Measured properties

Measurements on Co2(OH)3Cl (rhombohedral, Co site with four OH and two Cl, for Co-O) yield a bond length of 2.16 Å.

By experiment, one obtains for CuSO4 (Pnma, CuSO4 type, mean of six in MeO6 octahedron, for Cu-O) a bond length of 2.09 Å.

Measurements on (UOS)4LuS (I4/mmm, for Lu-S) yield a bond length of 2.627 Å.

By experiment, one obtains for P3N3Cl5F (cyclic trimer, orthorhombic, molecular crystal, for P-N) a bond length of 1.563 Å.

Measurements on Li3N (hexagonal, N to apical Li(1) site, for Li-N) yield a bond length of 1.94 Å.

Measurements on NaAlSi2O6 (jadeite (clinopyroxene), mean of 4 bonds, T site, for Si-O) yield a bond length of 1.625 Å.

Measurements on Co9S8 (Fm-3m, cubic, tetrahedral Co(2) site, for Co-S) yield a bond length of 2.13 Å.

Measurements on K2BaCo(NO2)6 (Fm-3, for K-O) yield a bond length of 3.107 Å.

By experiment, one obtains for Ca2SiO4 (olivine, shortest, M(1)-O(2), for Ca-O) a bond length of 2.308 Å.

By experiment, one obtains for AgBiSe2 (low-temperature hP12, Ag(1)-Se(2), shortest Ag-Se, for Ag-Se) a bond length of 2.82 Å.

Measurements on CeZn3 (Pnma, YZn3 type, for Zn-Zn) yield a bond length of 2.59 Å.

Measurements on VF3 (for V-F) yield a bond length of 1.935 Å.